Laboratory data

Researchers measured Mo (purity at least 99.9%, 1600 K) and found that its thermal conductivity is 0.946 W/(cm K).

Researchers measured Se (lattice part, 298 K) and found that its thermal conductivity is 0.02 W/(cm K).

Researchers measured InSb (F-43m, zincblende, carrier density 1e15 to 1e16 per cm3, 500 K) and found that its thermal conductivity is 0.1 W/(cm K).

Researchers measured Ce (polycrystal, provisional value, 373.2 K) and found that its thermal conductivity is 0.128 W/(cm K).

When KCl0.985Br0.015 (15 K) is measured, the thermal conductivity is 0.69 W/(cm K).

Researchers measured Te (273 K) and found that its thermal conductivity is 0.018 W/(cm K).

When ZrO2 (573 K) is measured, the thermal conductivity is 0.02 W/(cm K).

Researchers measured CdSe (300 K) and found that its thermal conductivity is 0.063 W/(cm K).

Researchers measured SiO2 (amorphous, 293 K) and found that its thermal conductivity is 0.012 W/(cm K).

When Zr (900 K) is measured, the thermal conductivity is 0.226 W/(cm K).

Researchers measured UO2 (approximate value, temperature only roughly 1000 K, 1000 K) and found that its thermal conductivity is 0.035 W/(cm K).

When Zr (at least 99.9% pure, 800 K) is measured, the thermal conductivity is 0.216 W/(cm K).

Researchers measured Al (high-purity, 100 K) and found that its thermal conductivity is 3.02 W/(cm K).

Researchers measured Au (298.2 K) and found that its thermal conductivity is 3.18 W/(cm K).

When Mo is measured, the thermal conductivity is 1.48 W/(cm K).

Researchers measured NH4ClO4 (polycrystal, solid, pressed powder, 2.3% porosity, 423.2 K) and found that its thermal conductivity is 0.00427 W/(cm K).

When S (polycrystal, monoclinic (β), 368.6 K) is measured, the thermal conductivity is 0.00154 W/(cm K).

Researchers measured Mn3O4 (ceramic, fired at 1547 K, bulk density 4.21 g/cm3, not fully dense, 317.6 K) and found that its thermal conductivity is 0.0343 W/(cm K).

When BaTiO3 (322.7 K) is measured, the thermal conductivity is 0.0415 W/(cm K).

Researchers measured GaP (lattice part, 300 K) and found that its thermal conductivity is 0.77 W/(cm K).

Researchers measured Al (solid at its freezing point, 934 K) and found that its thermal conductivity is 2.11 W/(cm K).

Researchers measured Zr (293 K) and found that its thermal conductivity is 0.209 W/(cm K).

When C (Fd-3m, diamond, type IIa, typical value, 293 K) is measured, the thermal conductivity is 26 W/(cm K).

Researchers measured PbS (Fm-3m, NaCl-type) and found that its thermal conductivity is 0.03 W/(cm K).

Researchers measured Co(NH4)2(SO4)2(H2O)6 (maximum of conductivity versus temperature, 10 K) and found that its thermal conductivity is 3 W/(cm K).

Researchers measured CdS (lattice part, 300 K) and found that its thermal conductivity is 0.16 W/(cm K).

When GaAs is measured, the thermal conductivity is 0.44 W/(cm K).

When W (bcc, 100 K) is measured, the thermal conductivity is 2.08 W/(cm K).

Researchers measured La (hexagonal close packed, 298 K) and found that its thermal conductivity is 0.134 W/(cm K).

Researchers measured BeO (density 2.8 g/cm3) and found that its thermal conductivity is 2.1 W/(cm K).

Researchers measured Pb (at least 99.9% pure, 10 K) and found that its thermal conductivity is 1.78 W/(cm K).

Researchers measured InP (F-43m, zincblende, 300 K) and found that its thermal conductivity is 0.68 W/(cm K).